formula & method & melting point [°C] \\
\hline
KSnF3 & experiment & 310 \\
PbSnBi4S8 (orthorhombic, congruent) & experiment & 677 \\